Experimental results

SnO2 (P42/mnm, rutile, polaron mass, parallel to c, along c) | experimental | electron mass 0.234 m_e
Cd3P2 | experimental | electron mass 0.05 m_e
Si (density-of-states, 77 K) | experimental | electron mass 1.08 m_e
AlAs (longitudinal, 300 K) | experimental | electron mass 1.1 m_e
GaSb (Gamma valley, 0 K) | experimental | electron mass 0.039 m_e
GaAs (n-type, stated as mass for photoconductivity) | experimental | electron mass 0.068 m_e
PbS (halite, density-of-states) | experimental | electron mass 0.16 m_e
GaN (P63mc, wurtzite, density-of-states, per valley, 300 K) | experimental | electron mass 0.2 m_e